| Compound | Forbidden gap (eV) |
|---|---|
| Pt₂Y | 0 |
| PtTa | 0 |
| LaPt₃Si | 0 |
| Nb₃Pt | 0 |